Laboratory data

| composition | Young's modulus [GPa], experimental |
|---|---|
| Ru (P63/mmc, A3) | 411.88 |
| Zr (P63/mmc, polycrystal, hcp, commercially pure grade 702, may contain Hf) | 99 |
| KBr | 26.9 |
| Mg (annealed, 293 K) | 44 |
| Au (polycrystal, cast, 99.995 wt% Au) | 78.5 |
| Fe75B25 (amorphous) | 178 |
| ZnSe | 76.1 |
| ZnO | 127 |
| SiO2 (quartz, transverse piezoelectric effect) | 77.3 |
| Ni (electroformed) | 205 |
| Al2O3 (sapphire, fibre, along fibre axis) | 435 |
| SiO2 (amorphous, thermal oxide nanobeam about 425 nm thick, about 20% error) | 85 |
| BeO (ceramic, typical, 99% BeO ceramic) | 340 |
| Cd (from measured elastic compliances, 1/s11, in the basal plane) | 80.6 |
| LiNbO3 (1/s11 at constant field, perpendicular to poling axis, along a) | 173 |
| Ti2SC (polycrystal, hot-pressed, about 6 vol% anatase impurity) | 316 |
| Ti (polycrystal, water-quenched after 24 h at 900 C, 298 K) | 117 |
| Na (Im-3m, bcc, along [100]) | 2.1 |
| SiC (polycrystal, 3C) | 410 |
| Si3N4 (whisker) | 379.2 |
| Fe (polycrystal, full density) | 208 |
| Al | 69.5 |
| B4C (ceramic, hot pressed) | 441 |
| TiC (along [100]) | 476 |